Values from experiment

According to lab measurements, OsO2 (36.2 keV line of 189Os, relative to 189Ir metal source, for Os) has an isomer shift of 1.1 mm/s. According to lab measurements, Sn (β, relative to BaSnO3 at 295 K, for Sn, 295 K) has an isomer shift of 2.6 mm/s. In the laboratory, EuCl3 (relative to SmF3 source, for Eu, 298 K) shows an isomer shift of 0.049 mm/s. In the laboratory, ZnCrFeO4 (relative to Fe metal, for Fe, 295 K) shows an isomer shift of 0.33 mm/s. In the laboratory, (Mg0.84Fe0.16)2SiO4 (β, wadsleyite, against Fe metal; minor Fe3+; quenched from 15.5 GPa, for Fe, 298 K) shows an isomer shift of 0.27 mm/s. According to lab measurements, FeOOH (δ, relative to metallic iron, for Fe, 77 K) has an isomer shift of 0.5 mm/s. In the laboratory, CsSnF3 (against alpha-Sn, for Sn, 80 K) shows an isomer shift of 0.93 mm/s. In the laboratory, Fe63Al21Si16 (powder, partially ordered B2, relative to alpha-Fe; ball milled 96 h, annealed 15 min at 1000 K, for Fe) shows an isomer shift of 0.2 mm/s.